Reported measurements

Task: give the experimental result for KBr (for K, 713 to 953 K).
Answer: vacancy migration energy 0.66 eV

Task: give the experimental result for Ni (Fm-3m, fcc).
Answer: vacancy migration energy 1.3 eV

Task: give the experimental result for KBr (anion vacancy motion enthalpy, for Br).
Answer: vacancy migration energy 0.9 eV

Q: What vacancy migration energy has been measured for KF (for F)?
A: 1.35 eV.

Task: give the experimental result for KCl (anion vacancy, for Cl).
Answer: vacancy migration energy 0.85 eV

Q: What vacancy migration energy has been measured for KCl (for K)?
A: 0.8 eV.